By experiment, one obtains for Cu2HgSnSe4 (tetragonal) a unit cell of a = 5.814 Å.
By experiment, one obtains for Na8Eu2(Si2S6)2 (monoclinic) a unit cell of a = 6.778 Å, b = 11.68 Å, c = 7.662 Å.